In the laboratory, KFeF4 (relative to α-Fe at room temperature, for Fe, 90 K) shows an isomer shift of 0.557 mm/s.